Measured properties

KI (at 83000 nm, residual-ray band) | lab-measured | reflectance 30.2 %